Experiments find that Bi2Se3 (298 K) has a standard entropy of 57.3 cal/(mol K). Experiments find that Cr2(SO4)3(H2O)18 has a standard entropy of 223 cal/(mol K). Experiments find that NH4ReO4 (298 K) has a standard entropy of 55.6 cal/(mol K). Experiments find that Sn (β, 298.15 K) has a standard entropy of 12.29 cal/(mol K). Experiment gives In2S3 (SOL-A, 298 K) a standard entropy of 39.1 cal/(mol K). Experiment gives Na5P3O10 (I, 298 K) a standard entropy of 91.25 cal/(mol K). Experiment gives Al2Si2O7 (298 K) a standard entropy of 32.612 cal/(mol K). Experiment gives AlF3 (α, 298 K) a standard entropy of 15.89 cal/(mol K). Experiments find that Lu2O3 has a standard entropy of 26 cal/(mol K). Experiment gives WO3 (monoclinic, 298 K) a standard entropy of 18.14 cal/(mol K). Experiments find that PbO (yellow) has a standard entropy of 16.9 cal/(mol K). Experiment gives Th3Si5 (298 K) a standard entropy of 51 cal/(mol K). Experiment gives Cd (α, 298 K) a standard entropy of 12.4 cal/(mol K). Experiment gives BaCO3 (witherite, 298 K) a standard entropy of 26.8 cal/(mol K). Experiments find that GaP (298 K) has a standard entropy of 12.4 cal/(mol K). Experiment gives VC0.887 (S(298.15 K) - S(0 K), 298.15 K) a standard entropy of 6.61 cal/(mol K).